In the laboratory, Cs2CuCl4 (powder, orthorhombic, 298 K) shows a unit cell of a = 9.75 Å, b = 7.61 Å, c = 12.39 Å.
In the laboratory, MoSi2 (I4/mmm, tetragonal) shows a unit cell of a = 3.2 Å, c = 7.8 Å.
In the laboratory, Er2Ni3Al7 (hexagonal) shows a unit cell of a = 17.77 Å, c = 3.97 Å.
According to lab measurements, UO3 (η, orthorhombic) has a unit cell of a = 7.51 Å, b = 5.47 Å, c = 5.22 Å.